Measured properties

Experiments find that (Mo0.296Nb0.704)5Si3 (I4/mcm, powder, W5Si3 type, along c, 293 to 773 K) has a linear thermal expansion coefficient of 6.7 10⁻⁶/K.

Experiment gives TiN (film, typical coating value) a linear thermal expansion coefficient of 9.3 10⁻⁶/K.

Experiments find that ZnO (approximate value, along a, 273 to 673 K) has a linear thermal expansion coefficient of 5.5 10⁻⁶/K.

Experiments find that Mn3GaN (Pm-3m, perovskite, mean, antiferromagnetic state below the transition) has a linear thermal expansion coefficient of 4.5 10⁻⁶/K.

Experiments find that Pu (Fddd, γ, mean over phase range, on heating) has a linear thermal expansion coefficient of 32 10⁻⁶/K.

Experiments find that TaC (ceramic, mean up to the stated temperature) has a linear thermal expansion coefficient of 6.3 10⁻⁶/K.

Experiments find that Tl (P63/mmc, polycrystal, hcp, averaged from single-crystal data, 100 K) has a linear thermal expansion coefficient of 25 10⁻⁶/K.

Experiments find that C (Fd-3m, diamond, below 500 C) has a linear thermal expansion coefficient of 1 10⁻⁶/K.

Experiments find that Gd2Fe16.5Cr0.5 (P63/mmc, Th2Ni17 type, anomalous, near magnetic ordering, along c, 472 to 592 K) has a linear thermal expansion coefficient of -31 10⁻⁶/K.

Experiments find that Al (99.996% purity, 373 to 573 K) has a linear thermal expansion coefficient of 25 10⁻⁶/K.

Experiment gives Co (β, 1023 K) a linear thermal expansion coefficient of 17 10⁻⁶/K.

Experiment gives Pd (approximate value, 298 K) a linear thermal expansion coefficient of 11 10⁻⁶/K.

Experiments find that Ca6Th4(SiO4)6O2 (along a, 1173 K) has a linear thermal expansion coefficient of 12 10⁻⁶/K.

Experiment gives UGaNi (P-62m, Fe2P type, high-temperature linear region, along c) a linear thermal expansion coefficient of 5.2 10⁻⁶/K.

Experiments find that Nb5Si3 (β, tetragonal, along c) has a linear thermal expansion coefficient of 4.6 10⁻⁶/K.

Experiments find that Mn (I-43m, polycrystal, alpha, 83 to 273 K) has a linear thermal expansion coefficient of 16 10⁻⁶/K.